Laboratory data

Measurements on Li(N2H5)BeF4 (at 1060 nm, along b, 298 K) yield a refractive index of 1.4. Measurements on Na4CeTiPSi7O22(H2O)5 (at 589 nm, laplandite, middle principal value) yield a refractive index of 1.6. Measurements on LiNbO3 (at 1064 nm, congruent composition, along c) yield a refractive index of 2.2. Measurements on Cs4CaV10O28(H2O)12 (at 589 nm, least principal value) yield a refractive index of 1.8. By experiment, one obtains for Ca3Al2SiO8 (at 589 nm, middle principal value) a refractive index of 1.7. By experiment, one obtains for Na2Al2Si3O10(H2O)2 (natrolite, red light, greatest principal value) a refractive index of 1.5. Measurements on TiO2 (P42/mnm, at 436 nm, rutile, along c) yield a refractive index of 3.2. By experiment, one obtains for CaTiSiO5 (at 589 nm, sphene, greatest principal value) a refractive index of 2. Measurements on Ca2Al2.895Fe0.105Si3O13H (Pnma, at 589 nm, zoisite, natural, minor impurities, middle principal value) yield a refractive index of 1.7. Measurements on Ca3Cr2(SiO4)3 (at 589 nm, uvarovite garnet) yield a refractive index of 1.9. By experiment, one obtains for KNbO3 (at 633 nm, greatest principal value) a refractive index of 2.3. Measurements on BaSO4 (Pnma, at 687 nm, baryte, least principal value, 291 K) yield a refractive index of 1.6. Measurements on CeBr3 (at 371 nm) yield a refractive index of 1.9. Measurements on BaSnO3 (Pm-3m, at 800 nm, cubic perovskite) yield a refractive index of 2.1. By experiment, one obtains for Co(UO2)2(AsO4)2(H2O)8 (at 589 nm, metakirchheimerite, greatest principal value) a refractive index of 1.6. By experiment, one obtains for FeAl2(PO4)2(OH)3(H2O)5 (P-1, at 589 nm, ferrivauxite, middle principal value) a refractive index of 1.6.